For BiPdSe, the band gap is zero.

Pd₅P₂ has a band gap of 0 eV. It is a metal.